Values from experiment

## Ba2GeS4 (orthorhombic)
Measured results
density: 4.15 g/cm³

## Pt (Fm-3m, fcc, 293 K)
Measured results
density: 21.4 g/cm³

## FeO(OH)
Measured results
density: 4.26 g/cm³

## Ho2Pb3Sn3S12 (orthorhombic, calculated from X-ray cell)
Measured results
density: 6.222 g/cm³

## Po (beta)
Measured results
density: 9.398 g/cm³

## Zn(BrO3)2(H2O)6 (cubic)
Measured results
density: 2.566 g/cm³

## Fe2Zr
Measured results
density: 7.69 g/cm³

## InSb (4 K)
Measured results
density: 5.79 g/cm³

## Tm
Measured results
density: 9.323 g/cm³

## SiO2 (α-quartz (high, hexagonal), high-temperature form, stable above 573 C)
Measured results
density: 2.533 g/cm³

## Be3Al2Si6O18 (beryl, flux-grown synthetic emerald, from specific gravity)
Measured results
density: 2.66 g/cm³

## B (printed as specific gravity)
Measured results
density: 2.29 g/cm³

## CuSO4(H2O)5 (P-1, chalcanthite, X-ray density)
Measured results
density: 2.282 g/cm³

## KBH4
Measured results
density: 1.18 g/cm³

## PtO2 (P-3m1)
Measured results
density: 10.2 g/cm³

## Si3N4 (bulk)
Measured results
density: 3.1 g/cm³

## CoO(OH) (P63/mmc, heterogenite, calculated from X-ray cell)
Measured results
density: 4.912 g/cm³

## Nd (hcp)
Measured results
density: 7.004 g/cm³

## Li2Si2O5 (orthorhombic)
Measured results
density: 2.454 g/cm³

## ZnMn2O4 (hetaerolite)
Measured results
density: 5.18 g/cm³

## NaCa3(UO2)(SO4)(CO3)3F(H2O)10 (P-1, schröckingerite, calculated from X-ray cell)
Measured results
density: 2.547 g/cm³

## SiC (293 K)
Measured results
density: 3.12 g/cm³

## CoPSe (Pbca, pararammelsbergite type, 298 K)
Measured results
density: 6.39 g/cm³

## FeCr2O4 (chromite)
Measured results
density: 4.8 g/cm³